Experimental results

Researchers measured W (volume diffusion, low Th content, for Th, 1993 to 2523 K) and found that its diffusion prefactor D0 is 1 cm²/s.

Researchers measured SiO2 (amorphous, film, P2O5 vapor source, N2 ambient, for P) and found that its diffusion prefactor D0 is 5.73e-05 cm²/s.

Researchers measured Co0.49Ni0.51 (polycrystal, ferromagnetic region, for Ni, 974 to 1072 K) and found that its diffusion prefactor D0 is 0.36 cm²/s.

Researchers measured Cr0.25Fe0.75 (interdiffusion, for Cr-Fe, 974 to 1124 K) and found that its diffusion prefactor D0 is 15 cm²/s.

Researchers measured Ni (dilute, for Cu) and found that its diffusion prefactor D0 is 0.61 cm²/s.

When Co90Fe10 (1081 K to Curie temperature, for Fe) is measured, the diffusion prefactor D0 is 0.68 cm²/s.

Researchers measured Si (low dopant concentration, for In) and found that its diffusion prefactor D0 is 16.5 cm²/s.

When Si (for Na, 1073 to 1373 K) is measured, the diffusion prefactor D0 is 0.00165 cm²/s.

When Si (self-interstitial contribution to self-diffusion only, for Si) is measured, the diffusion prefactor D0 is 940 cm²/s.

When Ti (polycrystal, beta, high-energy term of two-exponential fit, for Co, 1173 to 1873 K) is measured, the diffusion prefactor D0 is 2 cm²/s.

When SiO2 (amorphous, film, implanted, N2 ambient, As below 5e20 cm-3, for As) is measured, the diffusion prefactor D0 is 67.25 cm²/s.

When NaCl (for Na, 860 to 1070 K) is measured, the diffusion prefactor D0 is 76.9 cm²/s.

Researchers measured Pb (for Au) and found that its diffusion prefactor D0 is 0.0087 cm²/s.

Researchers measured Ti (Im-3m, polycrystal, β, lower-energy term of two listed, for Nb, 1273 to 1873 K) and found that its diffusion prefactor D0 is 0.005 cm²/s.

Researchers measured W (for H, 1373 to 2673 K) and found that its diffusion prefactor D0 is 0.0041 cm²/s.

When Ge (for Ag, 1050 to 1190 K) is measured, the diffusion prefactor D0 is 0.000162 cm²/s.